In the laboratory, N2H5N3 shows a unit cell of a = 5.663 Å, b = 5.506 Å, c = 12.436 Å.
In the laboratory, KAlSi3O8 (natural triclinic K-feldspar, under 2 mol% albite) shows a unit cell of a = 8.573 Å, b = 12.962 Å, c = 7.218 Å.
According to lab measurements, NiAs2 (rammelsbergite) has a unit cell of a = 3.53 Å, b = 4.78 Å.
According to lab measurements, La2Zr2O7 (cubic cell) has a unit cell of a = 10.786 Å.
According to lab measurements, Gd5Ge2Si1.54Sn0.46 (powder, Gd5Si2Ge2 type, monoclinic, P112_1/a setting, unique axis c, 298 K) has a unit cell of a = 7.605 Å, b = 14.873 Å, c = 7.831 Å.
In the laboratory, GdSi2 (GdSi2 type, along b) shows a unit cell of b = 4.01 Å.
In the laboratory, Cd (P63/mmc, hcp, 298 K) shows a unit cell of a = 3 Å, c = 5.6 Å.
According to lab measurements, SrPt2Sb2 (CaBe2Ge2 type) has a unit cell of a = 4.603 Å, c = 10.565 Å.
In the laboratory, Cs2TlGaF6 (Fm-3m, cubic elpasolite) shows a unit cell of a = 9.182 Å.
In the laboratory, Al3CuNd (Al3CuHo type) shows a unit cell of a = 4.192 Å.
According to lab measurements, Rh5Si3 (Rh5Ge3 type) has a unit cell of a = 5.317 Å, b = 10.124 Å, c = 3.902 Å.
In the laboratory, Ba2HgS3 (orthorhombic) shows a unit cell of a = 8.931 Å, b = 4.357 Å, c = 17.257 Å.